Laboratory data

By experiment, one obtains for PbO (massicot) a density of 9.6 g/cm³.

By experiment, one obtains for Cl (α, orthorhombic, 113 K) a density of 2 g/cm³.

By experiment, one obtains for Mg3B2O6 (kotoite) a density of 3.1 g/cm³.

Measurements on AgI (F-43m, polycrystal, B3) yield a density of 5.7 g/cm³.

By experiment, one obtains for KClO4 a density of 2.5 g/cm³.

By experiment, one obtains for Ca3Cr2Si3O12 (Ia-3d, uvarovite garnet) a density of 3.9 g/cm³.

Measurements on Bi (metallic allotrope) yield a density of 9.8 g/cm³.

By experiment, one obtains for MnUO2F4(H2O)4 (triclinic, X-ray density) a density of 3.6 g/cm³.

Measurements on CaSiO3 (wollastonite (triclinic), 293 K) yield a density of 2.9 g/cm³.

By experiment, one obtains for Ca3Fe2(SiO4)3 (garnet (demantoid)) a density of 3.8 g/cm³.

By experiment, one obtains for Nb2Be17 (rhombohedral) a density of 3.3 g/cm³.

Measurements on B (P-4n2, tetragonal, 298 K) yield a density of 2.3 g/cm³.

Measurements on Pu3Ga (Pm-3m, β (high temperature), partially ordered AuCu3 type) yield a density of 14 g/cm³.

Measurements on NH4HgCl(SCN)2 (from X-ray cell) yield a density of 3 g/cm³.

By experiment, one obtains for Na8K6Mg2Cr2B48O87(H2O)25 (iquiqueite) a density of 2.1 g/cm³.

Measurements on Ta5Si3 (α) yield a density of 13 g/cm³.

By experiment, one obtains for GeSe2 (orthorhombic) a density of 4.3 g/cm³.

By experiment, one obtains for Ca(Er0.5Ta0.5)O3 (perovskite-type) a density of 6.7 g/cm³.

By experiment, one obtains for Na2SO4 (Fddd, thenardite) a density of 2.7 g/cm³.

Measurements on Mg5Al2Si3O10(OH)8 (clinochlore) yield a density of 2.6 g/cm³.

By experiment, one obtains for CuInSe2 a density of 5.9 g/cm³.

By experiment, one obtains for KLiMn2Si4O12 (norrishite, printed as specific gravity) a density of 3.3 g/cm³.

By experiment, one obtains for Na2FeB3P2O11(OH)(H2O)0.67 (hexagonal, calculated from X-ray cell) a density of 2.7 g/cm³.

Measurements on HAl(UO2)(PO4)(OH)3(H2O)4 (ranunculite, calculated from X-ray cell) yield a density of 3.4 g/cm³.

Measurements on Pb(Ni0.33Ta0.67)O3 (perovskite-type) yield a density of 10 g/cm³.

By experiment, one obtains for Ce2O3 a density of 6.6 g/cm³.

By experiment, one obtains for CaO (Fm-3m, lime, rock-salt) a density of 3.3 g/cm³.

Measurements on Fe (α, bcc, 293 K) yield a density of 7.8 g/cm³.

By experiment, one obtains for PbSO4 (II, 298 K) a density of 6.3 g/cm³.

By experiment, one obtains for ZrO2 (293 K) a density of 5.8 g/cm³.

By experiment, one obtains for Li15Si4 (I-43d) a density of 1.2 g/cm³.

By experiment, one obtains for MnBr2 a density of 4.4 g/cm³.